Values from experiment

Task: give the experimental result for NaMnIO6 (P312, powder).
Answer: unit cell a = 4.97 Å, c = 5.14 Å

Task: give the experimental result for Ti4O7 (low-temperature triclinic, 120 K).
Answer: unit cell a = 5.59 Å, b = 7.13 Å, c = 12.49 Å

Q: What unit cell has been measured for TiCu2 (VAu2 type)?
A: b = 7.97 Å.

Task: give the experimental result for La4Ge3S12 (R3c, Ge3La4S12 type, hexagonal axes).
Answer: unit cell a = 19.4 Å, c = 8.1 Å

Q: What unit cell has been measured for Nb3Rh2 (P42/mnm, σ)?
A: a = 9.77 Å, c = 5.05 Å.

Task: give the experimental result for SmFe4B4 (P4/ncc, tetragonal).
Answer: unit cell a = 7.07 Å, c = 27.5 Å

Task: give the experimental result for Sm3Ga5O12 (garnet, 298 K).
Answer: unit cell a = 12.44 Å

Task: give the experimental result for Pu2Co (P-62m, Fe2P (C22) type, Co-rich limit).
Answer: unit cell a = 7.76 Å, c = 3.65 Å

Task: give the experimental result for FeNi3 (Pm-3m, AuCu3 I type (L1_2)).
Answer: unit cell a = 3.54 Å

Task: give the experimental result for NH4Cl (Pm-3m, α, CsCl type).
Answer: unit cell a = 3.88 Å

Q: What unit cell has been measured for Ca0.2Sr0.8AlSiN3 (orthorhombic)?
A: b = 5.74 Å.

Task: give the experimental result for DyS2 (tetragonal).
Answer: unit cell a = 7.69 Å, c = 7.85 Å

Task: give the experimental result for Rh2As (β, Co2P type (C23)).
Answer: unit cell b = 3.89 Å

Q: What unit cell has been measured for CuLa3SiSe7 (hexagonal)?
A: a = 10.61 Å.

Q: What unit cell has been measured for RbCuVF6 (CsAgFeF6 type)?
A: a = 6.88 Å, b = 7.46 Å, c = 10.16 Å.

Q: What unit cell has been measured for SnI4?
A: a = 12.22 Å.

Q: What unit cell has been measured for In (I4/mmm, A6, body-centred tetragonal cell)?
A: a = 3.25 Å, c = 4.95 Å.

Task: give the experimental result for TlTbSe2 (monoclinic).
Answer: unit cell a = 7.36 Å, b = 16.35 Å, c = 4.23 Å

Task: give the experimental result for Ni0.5Pd0.5As2 (Pa-3, pyrite, 298 K).
Answer: unit cell a = 5.88 Å

Q: What unit cell has been measured for SrB6 (cubic)?
A: a = 4.2 Å.

Task: give the experimental result for MoN0.45 (film, cubic, on fused silica, grown at 120 mTorr).
Answer: unit cell a = 4.17 Å

Q: What unit cell has been measured for Dy2Co7H6.4?
A: a = 5.17 Å, c = 38.31 Å.

Q: What unit cell has been measured for K2In2Sb3 (monoclinic)?
A: b = 7.53 Å.

Task: give the experimental result for PrBa2Cu3O7.
Answer: unit cell c = 11.66 Å

Task: give the experimental result for La2S3 (I-43d, γ, Th3P4-defect structure).
Answer: unit cell a = 8.73 Å

Task: give the experimental result for ZnP2 (tetragonal).
Answer: unit cell a = 5.07 Å, c = 18.65 Å

Q: What unit cell has been measured for Sr3In0.9Co1.1O6 (R-3c, powder)?
A: a = 9.59 Å, c = 11.02 Å.

Q: What unit cell has been measured for Mg (α, hexagonal)?
A: a = 3.21 Å, c = 5.21 Å.

Task: give the experimental result for Bi2Sr2CaCu2O8 (orthorhombic).
Answer: unit cell a = 5.41 Å, b = 5.41 Å, c = 30.87 Å

Task: give the experimental result for InAlZn2O5 (P63/mmc, (1,2)-type).
Answer: unit cell a = 3.29 Å, c = 22.56 Å

Task: give the experimental result for Mg2Si (Fm-3m, cubic C1).
Answer: unit cell a = 6.34 Å

Task: give the experimental result for (NH4)2Cd2(SeO4)3(H2O)3.
Answer: unit cell a = 6.84 Å, b = 19.37 Å, c = 5.69 Å